formula	reflectance (measured) [%]
Zn (P63/mmc, at 5000 nm, hcp)	97.9
Au (at 400 nm)	33
Au (film, at 400 nm, freshly evaporated opaque film)	38.7
Pd (at 450 nm)	54
FeS (at 450 nm, mackinawite, minimum of bireflectance, natural mineral)	21
Cu3AsS4 (Pmn21, enargite, green light, greatest principal value)	28.5
S (polished section, yellow light)	11.6
CaWO4 (I41/a, scheelite, white light)	10
GaAs (at 250 nm, 298 K)	63
Zn (P63/mmc, at 1130 nm, hcp)	70
Ag (film, at 250 nm, evaporated film, 298 K)	30
Cu9S5 (at 625 nm, digenite, mean over natural samples, polished section, unpolarised)	19.2